Reported measurements

Measurements on W (for H, 1103 to 2403 K) yield an activation energy of diffusion of 0.39 eV.
Measurements on YH1.98 (intermediate-temperature region, from jump frequency, for H, 270 to 330 K) yield an activation energy of diffusion of 0.336 eV.
Measurements on Si (for S, 1373 to 1573 K) yield an activation energy of diffusion of 2.2 eV.
By experiment, one obtains for Ge (for Ge, 1023 to 1193 K) an activation energy of diffusion of 3.2 eV.
Measurements on MgO (for Ba, 1281 to 1997 K) yield an activation energy of diffusion of 3.38 eV.
By experiment, one obtains for Al (dilute, for Cu, 623 to 903 K) an activation energy of diffusion of 1.3 eV.
Measurements on SiO2 (amorphous, film, B oxide vapour source, B about 6e18 cm-3, for B) yield an activation energy of diffusion of 3.4 eV.
Measurements on Cu (Fm-3m, fcc, first term of two-exponential fit, for Cu, 573 to 1334 K) yield an activation energy of diffusion of 2.06 eV.
Measurements on GaAs (arsenic pressure 8e-3 atm, for Mn, 1123 to 1373 K) yield an activation energy of diffusion of 2.49 eV.
By experiment, one obtains for Ag (dilute impurity, for Cd) an activation energy of diffusion of 1.81 eV.
Measurements on Al2O3 (polycrystal, thermal diffusion, without irradiation, for D) yield an activation energy of diffusion of 2.2 eV.
By experiment, one obtains for Ti (Im-3m, β, below about 1200 C, for Mo) an activation energy of diffusion of 1.6001 eV.
Measurements on AgBr (for Cu, 343 to 678 K) yield an activation energy of diffusion of 0.46 eV.
By experiment, one obtains for Si (Al-implanted float-zone Si, reproduces measured carrier profiles, for Al) an activation energy of diffusion of 3.44 eV.
Measurements on KCl (Bi2+ ion, for Bi, 673 to 947 K) yield an activation energy of diffusion of 0.97 eV.
Measurements on SiO2 (amorphous, film, Ga2O3 source, for Ga) yield an activation energy of diffusion of 4.2 eV.